KAl2(AlSi3O10)(OH)2 (at 589 nm, muscovite, natural, 1.37% Fe2O3, greatest principal value) | experimental | refractive index 1.595
SiO2 (C2/c, at 589 nm, coesite, synthetic, greatest principal value) | experimental | refractive index 1.597
Ca5Si6O17(H2O)5 (at 589 nm, tobermorite, least principal value) | experimental | refractive index 1.57
NaBe4SbO7 (P63mc, at 589 nm, swedenborgite, along c) | experimental | refractive index 1.77